For ErMo₆S₈, the band gap is zero. Er₂S₃ is a semiconductor whose band gap is about 2.58 eV.